As measured, Ag (99.99% pure, 293 K) is found to have a resistivity of 1.6 μΩ cm.
As measured, Ni (1253 K) is found to have a resistivity of 54.4 μΩ cm.
Zn (hcp, 298 K) was studied experimentally, and its resistivity equals 5.88 μΩ cm.
As measured, Pb (approximate, 293 K) is found to have a resistivity of 21 μΩ cm.
As measured, Fe (pure, 273 K) is found to have a resistivity of 8.82 μΩ cm.
Ru (residual resistivity subtracted, 150 K) was studied experimentally, and its resistivity equals 2.8 μΩ cm.
As measured, Cr (electrical conductivity, 298 K) is found to have a resistivity of 12.8 μΩ cm.
Ba (Im-3m, bcc, ideal resistivity, impurity part subtracted, 273.15 K) was studied experimentally, and its resistivity equals 36 μΩ cm.
As measured, Ni (printed as conductivity) is found to have a resistivity of 7.25 μΩ cm.
Pt (ideally pure element, intrinsic part, 295 K) was studied experimentally, and its resistivity equals 10.42 μΩ cm.
RbC8 (conductivity, in the basal plane, 298 K) was studied experimentally, and its resistivity equals 10 μΩ cm.
As measured, Cu6O8InCl (300 K) is found to have a resistivity of 8000 μΩ cm.
As measured, Cr3Si (293 K) is found to have a resistivity of 35 μΩ cm.
As measured, Cd (273 to 373 K) is found to have a resistivity of 7.7 μΩ cm.
Al (approximate conductivity, 293 K) was studied experimentally, and its resistivity equals 2.86 μΩ cm.
As measured, Nb (polycrystal, 573.2 K) is found to have a resistivity of 27.1 μΩ cm.
As measured, W (2000 K) is found to have a resistivity of 56.7 μΩ cm.
Cu (ideal part, residual resistivity excluded, 273 K) was studied experimentally, and its resistivity equals 1.55 μΩ cm.
As measured, Cu (100 K) is found to have a resistivity of 0.345 μΩ cm.
As measured, Ti (bulk value) is found to have a resistivity of 40 μΩ cm.
As measured, W (700 K) is found to have a resistivity of 16.09 μΩ cm.
CePdAl (298 K) was studied experimentally, and its resistivity equals 126 μΩ cm.
Ce (273 K) was studied experimentally, and its resistivity equals 71 μΩ cm.
Mo5Si3 (tetragonal T1) was studied experimentally, and its resistivity equals 45.9 μΩ cm.
As measured, Cu0.706Zn0.294 (polycrystal, 293 K) is found to have a resistivity of 6.08 μΩ cm.
As measured, TiN2.3 (film, approximate, overstoichiometric sputtered film) is found to have a resistivity of 150 μΩ cm.
Bi (173 K) was studied experimentally, and its resistivity equals 75.6 μΩ cm.
Al (bulk, 293 K) was studied experimentally, and its resistivity equals 2.65 μΩ cm.
Cu0.8785Au0.1215 (300 K) was studied experimentally, and its resistivity equals 7.3 μΩ cm.
As measured, Np (ideal, residual resistivity subtracted, 295 K) is found to have a resistivity of 118.5 μΩ cm.
Fe (bcc, high purity, 293 K) was studied experimentally, and its resistivity equals 10.1 μΩ cm.
As measured, VC0.46 (hexagonal, 293 K) is found to have a resistivity of 152 μΩ cm.